Laboratory data

S was studied experimentally, and its heat capacity equals 22 J/(mol K). Si3N4 (ceramic, bearing-grade ceramic, density 3.07-3.21 g/cm3) was studied experimentally, and its heat capacity equals 99.82 J/(mol K). As measured, Yb2O3 (Ia-3, Mn2O3 type, 298 K) is found to have a heat capacity of 116 J/(mol K). As measured, Dy2O3 (298 K) is found to have a heat capacity of 116.3 J/(mol K). As measured, Cs (298 K) is found to have a heat capacity of 32.18 J/(mol K). TiO2 (I41/amd, anatase, 298.15 K) was studied experimentally, and its heat capacity equals 55.27 J/(mol K). As measured, SiO2 (amorphous, 300 K) is found to have a heat capacity of 41.61 J/(mol K). As measured, Cr (mean over 0 to 100 C, 273 to 373 K) is found to have a heat capacity of 23.4 J/(mol K). Ni3Sn4 (298 K) was studied experimentally, and its heat capacity equals 177 J/(mol K). As measured, NiS (298 K) is found to have a heat capacity of 45.11 J/(mol K). Nb (mean over range, 273 to 373 K) was studied experimentally, and its heat capacity equals 25.4 J/(mol K). As measured, Ag (mean over the range, 273 to 373 K) is found to have a heat capacity of 25.9 J/(mol K).